Experimental results

composition, source, longitudinal speed of sound [m/s]
Au, experimental, 3316
PbS (300 K), experimental, 3450
SnTe, experimental, 3005
Ni, experimental, 5480
"AlN (P63mc, wurtzite)", experimental, 10127
BeO, experimental, 10940
"AlN (film, sputtered c-axis normal polycrystalline film, in the basal plane)", experimental, 10500
"Si3N4 (amorphous, 298 K)", experimental, 10300
LiNbO3, experimental, 6570
"Al2O3 (ceramic, sintered, typical value)", experimental, 10600
"BaSnO3 (cubic, 298 K)", experimental, 6150
Fe, experimental, 5960